formula	effective paramagnetic moment (measured) [μB]
Ni (for Ni)	1.62